Measured properties

TaSi2 (hexagonal) | measured | microindentation hardness 14.1 GPa
Si3N4 (polycrystal) | measured | microindentation hardness 24.9 GPa